compound	cohesive energy (measured) [kJ/mol]
Na (standard enthalpy of atomization at 25 C, most stable form, 298 K)	108.4
Ba (standard enthalpy of atomisation)	177.8
Mo (atomization enthalpy at 298 K, 298 K)	658
Ti (hcp, standard enthalpy of atomisation, 298 K)	470
Rh (Fm-3m, fcc, enthalpy of formation of monatomic gas)	556
Mn3O4 (enthalpy of atomisation at 298 K, 298 K)	3226.6
S (standard atomisation enthalpy at 298 K, 298 K)	277
Ag (sublimation enthalpy at 298 K, 298 K)	284
Te (standard atomisation enthalpy at 298 K, 298 K)	197
Ar (solid, enthalpy of sublimation at melting point)	7.5
Pr	357
Mn (atomization enthalpy of standard state, 298 K)	283.3
V (sublimation enthalpy to atoms)	515.5
V (standard enthalpy of atomization at 298 K, 298 K)	514.6
Au (enthalpy of atomization at 298.15 K, 298.15 K)	366.1
V (atomization enthalpy at 298 K, 298 K)	514